Experimental results

[lab-measured] ThS (298.15 K): standard entropy = 69.8 J/(mol K)
[lab-measured] CaSO4 (soluble α, 298.15 K): standard entropy = 108.4 J/(mol K)
[lab-measured] La2S3 (298 K): standard entropy = 165.1 J/(mol K)
[lab-measured] Cs3PuCl6 (derived from reaction data, 298.15 K): standard entropy = 454.93 J/(mol K)
[lab-measured] W2C (hexagonal, 298 K): standard entropy = 81.6 J/(mol K)
[lab-measured] SrBr2: standard entropy = 144 J/(mol K)
[lab-measured] SiO2 (quartz, 298.15 K): standard entropy = 41.34 J/(mol K)
[lab-measured] B (crystalline boron): standard entropy = 5.895 J/(mol K)
[lab-measured] SiO2 (α cristobalite, 298.15 K): standard entropy = 43.4 J/(mol K)
[lab-measured] Au (fcc, 298 K): standard entropy = 47.5 J/(mol K)
[lab-measured] Tl2CO3 (298 K): standard entropy = 155.2 J/(mol K)
[lab-measured] Ir (Fm-3m, A1 (fcc), 298 K): standard entropy = 35.6 J/(mol K)